## CsCl (alpha, 298.15 K)
Measured results
standard entropy: 101.18 J/(mol K)

## Na2CaMg5Si8O22(OH)2 (C2/m, richterite, 298 K)
Measured results
standard entropy: 575.7 J/(mol K)

## CuInTe2 (integrated from measured Cp, 298 K)
Measured results
standard entropy: 180.8 J/(mol K)

## PbSO4 (298 K)
Measured results
standard entropy: 148.6 J/(mol K)

## La (hexagonal)
Measured results
standard entropy: 57 J/(mol K)

## UO2 (298 K)
Measured results
standard entropy: 78 J/(mol K)

## Na3AlF6 (α, 298 K)
Measured results
standard entropy: 238 J/(mol K)

## RbCl (298 K)
Measured results
standard entropy: 95.9 J/(mol K)

## LiH (298 K)
Measured results
standard entropy: 20.3 J/(mol K)

## Ho (298 K)
Measured results
standard entropy: 75.3 J/(mol K)

## Ca6Al2(CO3)3(OH)12(H2O)26 (tricarboaluminate, 298 K)
Measured results
standard entropy: 1858 J/(mol K)

## BaCeO3 (298.15 K)
Measured results
standard entropy: 144.3 J/(mol K)

## CaSO4(H2O)0.5 (β, fine crystals, 298 K)
Measured results
standard entropy: 134.3 J/(mol K)

## InBr (298.15 K)
Measured results
standard entropy: 113 J/(mol K)

## NaClO4 (Cmcm, orthorhombic, 298 K)
Measured results
standard entropy: 142.3 J/(mol K)

## Ba(OH)2(H2O)8 (298.15 K)
Measured results
standard entropy: 427 J/(mol K)

## CdS (298 K)
Measured results
standard entropy: 70 J/(mol K)

## GaSe (298.15 K)
Measured results
standard entropy: 70.4 J/(mol K)

## CaCr2O4 (orthorhombic)
Measured results
standard entropy: 121 J/(mol K)

## KSCN (298.15 K)
Measured results
standard entropy: 124 J/(mol K)

## NiBr2
Measured results
standard entropy: 122 J/(mol K)

## Fe2O3 (298 K)
Measured results
standard entropy: 90 J/(mol K)

## AlI3 (298 K)
Measured results
standard entropy: 195.9 J/(mol K)

## Re (P63/mmc, hcp, 298.15 K)
Measured results
standard entropy: 36.53 J/(mol K)